Laboratory data

When Si (for Ni, 1373 K) is measured, the diffusion coefficient is 4e-05 cm²/s.